FeCl2(H2O)2 (for Fe, 4.2 K) | measured | hyperfine field 250 kOe
Fe0.3Be0.7 (P63/mmc, MgZn2 type, Fe site with 3 Fe neighbours, for Fe) | measured | hyperfine field 137 kOe
YBa2Cu3O6 (tetragonal, Cu(2) site, antiferromagnetic state, approximate value, for Cu, in the basal plane) | measured | hyperfine field 80 kOe
Fe2(MoO4)3 (saturation value, for Fe) | measured | hyperfine field 529 kOe
NiO (octahedral site, for Ni) | measured | hyperfine field 100 kOe
Co2MnSi (Heusler, at dilute Sn-119 impurity, for Sn) | measured | hyperfine field 16 kOe
Fe2O3 (hematite, natural hematite in thermally altered shale, for Fe, 298 K) | measured | hyperfine field 521 kOe
SrRuO3 (distorted perovskite, for Ru, 4.2 K) | measured | hyperfine field 352 kOe
Fe72Pt28 (atomically ordered, for Fe, 4.2 K) | measured | hyperfine field 342 kOe
CuFe2O4 (ceramic, cubic, site not resolved, quenched from 1000 C, for Fe, 298 K) | measured | hyperfine field 471 kOe
Fe74Pt6B20 (amorphous, most probable field, low temperature (80 K or below), for Fe) | measured | hyperfine field 290 kOe
Fe2CrAl (polycrystal, B2, main peak of distribution, disordered alloy, for Fe, 40 K) | measured | hyperfine field 176 kOe
Rh2MnSn (Fm-3m, L2_1 Heusler, Sn site, for Sn) | measured | hyperfine field 26 kOe
Fe3O4 (magnetite, low-temperature (below Verwey transition), octahedral Fe2+(I) site, for Fe, 78 K) | measured | hyperfine field 485 kOe
NdSb (for Nd, 4.2 K) | measured | hyperfine field 3090 kOe
Fe3O4 (Fd-3m, magnetite, sextet with 34.4% of area, stoichiometric, for Fe, 298 K) | measured | hyperfine field 491 kOe
K2FeO4 (K2SO4 type, for Fe, 1.6 K) | measured | hyperfine field 142 kOe
Co (film, at dilute 57Fe probe nuclei from implanted 57Co in Co film, for Fe, 298 K) | measured | hyperfine field 318 kOe
Fe3B7O13Br (trigonal boracite, site A, for Fe, 17.5 K) | measured | hyperfine field 69 kOe
Fe3C (cementite, site Fe_G, for Fe, 298 K) | measured | hyperfine field 205 kOe
Fe3B (amorphous, average of the field distribution, for Fe) | measured | hyperfine field 286 kOe
MnFe2O4 (for Mn, 4.2 K) | measured | hyperfine field 554 kOe
GdFe3 (R-3m, PuNi3 type, h2 site, for Fe, 4.2 K) | measured | hyperfine field 236 kOe
MnNi2Sb (at 119Sn probe, for Sn, 77 K) | measured | hyperfine field 52 kOe
MnFe2O4 (spinel, A site, for Fe, 298 K) | measured | hyperfine field 483 kOe
KFeF4 (for Fe, 90 K) | measured | hyperfine field 451 kOe
Fe0.69Ga1.37O3 (amorphous, film, Fe3+, for Fe, 4.2 K) | measured | hyperfine field 480 kOe
Fe (dilute substitutional Te-125 impurity in Fe, diffused Sb-125 source, for Te, 4.2 K) | measured | hyperfine field 678 kOe
Y2Fe17 (P63/mmc, Th2Ni17 type, 18f-equivalent site, for Fe, 85 K) | measured | hyperfine field 284 kOe
CrFeO3 (R-3c, corundum, for Fe, 376 K) | measured | hyperfine field 384 kOe